composition & method & magnetic order \\
\hline
GdTl3 & experiment & antiferromagnetic \\
CuF2 (distorted rutile) & experiment & antiferromagnetic \\
Nd0.45Sr0.55MnO3 (Pnma, layered antiferromagnetic structure) & experiment & antiferromagnetic \\
ErRh4B4 (moments perpendicular to tetragonal c-axis) & experiment & ferromagnetic \\